It takes approximately 2.29 eV to lift an electron across the band gap of Pb₂GeS₄.

The band gap of AgPbBiTe₃ is approximately 0.28 eV.